| Compound | E_g (eV) |
|---|---|
| YS | 0 |
| YSi2 | 0 |
| KY(WO4)2 | 4.3 |
| Ir2Y3 | 0 |